CaAl3(PO4)2(OH)5(H2O) (crandallite, Kovdor sample with minor Sr, specific gravity) by measurement -> density 2.9 g/cm³
ZnLa2Te4 (calculated (X-ray) density) by measurement -> density 6.3 g/cm³
MgSiO3 (orthopyroxene (enstatite)) by measurement -> density 3.2 g/cm³
Tl2S (R3, film, CdI2-type superstructure, X-ray density) by measurement -> density 8.4 g/cm³
CuCl2 (monoclinic crystals) by measurement -> density 3.4 g/cm³
CaS2O3(H2O)6 (triclinic, 298 K) by measurement -> density 1.9 g/cm³
Cu(UO2)2(SO4)2(OH)2(H2O)6 (johannite, triclinic, specific gravity of mineral) by measurement -> density 3.3 g/cm³
NbB (Cmcm, Bf, orthorhombic) by measurement -> density 7.6 g/cm³